Reported measurements

- Fe (polycrystal, hot-rolled ingot iron): Young's modulus (lab-measured) 207 GPa
- BaB2O4 (β): Young's modulus (lab-measured) 30 GPa